According to lab measurements, FeS2 (Pa-3, powder, pyrite, for Fe, 298 K) has a quadrupole splitting of 0.602 mm/s.